formula & method & refractive index \\
\hline
NiSiF6(H2O)6 (at 589 nm, trigonal, in the basal plane) & experiment & 1.391 \\